Reported measurements

composition, source, static permittivity
"SiO2 (amorphous, film, grown by oxidation, 298 K)", measured, 3.9
"BaTiO3 (film, MOCVD film on Pt/Ti/ONO/Si)", measured, 300
"Ca0.7Sm0.3Ti0.7Al0.3O3 (perovskite, at microwave frequency)", measured, 45
"PbNb2O6 (ceramic, poled, along poling axis, clamped (constant strain), low signal, 298 K)", measured, 190
"SiO2 (amorphous, at 30 MHz)", measured, 3.9
AlN (at 1 GHz), measured, 8.9
"Li2MoO4 (ceramic, room-temperature densified, not fully dense)", measured, 5.1
"CuGaS2 (I-42d, in the basal plane, 300 K)", measured, 8.9
TiO2 (film), measured, 50
"KI (Fm-3m, NaCl structure, 200 K)", measured, 4.97
"ZnO (P63mc, wurtzite, along c)", measured, 8.84
"KAlSi3O8 (microcline, natural mineral)", measured, 6.92
KTaO3 (cubic), measured, 243
"Mg2TiO4 (Fd-3m, spinel, at 1 MHz, 293 K)", measured, 14
"Ba(Nd0.5Ta0.5)O3 (ceramic, at 7.3 GHz)", measured, 36
"Bi0.5Na0.5TiO3 (film, at 10 or 100 kHz)", measured, 270
SiO2 (amorphous), measured, 3.5
"Te (wavelength 0.8-3.5 cm, in the basal plane)", measured, 33
"LiNbO3 (trigonal (3m), in the basal plane)", measured, 84
"AgBr (at 10 kHz, 293 K)", measured, 12.2
"SiC (6H, in the basal plane, 298 K)", measured, 9.66
"LiGaO2 (mm2, clamped, along a)", measured, 7
"KBr (Fm-3m, NaCl structure, 350 K)", measured, 5
"Be3Al2Si6O18 (beryl, at audio frequency, along c, 293 K)", measured, 6.08